Reported measurements

[measured] LuMn6Ge6: magnetic order = antiferromagnetic
[measured] GdAg (crystalline alloy, noncollinear moments): magnetic order = antiferromagnetic
[measured] Co80Cr20 (film): magnetic order = ferromagnetic
[measured] Fe4SiO5(OH)4 (cronstedtite, antiferromagnetic octahedral sheets): magnetic order = antiferromagnetic
[measured] ErGa (Cmcm, CrB type): magnetic order = ferromagnetic
[measured] Sr2FeMoO6 (ordered double perovskite): magnetic order = ferrimagnetic
[measured] FeSi0.5Ge0.5 (polycrystal, weak itinerant): magnetic order = ferromagnetic
[measured] BaCoF4 (two-dimensional antiferromagnet): magnetic order = antiferromagnetic
[measured] CeSb (below 6 K): magnetic order = antiferromagnetic
[measured] YBa2Cu3O6 (oxygen content near 6.0): magnetic order = antiferromagnetic
[measured] GdAl2 (cubic Laves): magnetic order = ferromagnetic
[measured] Gd2Ti2O7 (Fd-3m, pyrochlore, k = (1/2,1/2,1/2)): magnetic order = antiferromagnetic
[measured] SmCu2Si2: magnetic order = antiferromagnetic
[measured] Pd2MnAl: magnetic order = antiferromagnetic
[measured] CeIrSi3 (ambient pressure): magnetic order = antiferromagnetic
[measured] CoGeO3: magnetic order = antiferromagnetic